- Fe3(OH)2Si4O10 (at 589 nm, minnesotaite, greatest principal value): refractive index (experimental) 1.618
- ZnO (white pigment): refractive index (experimental) 2.01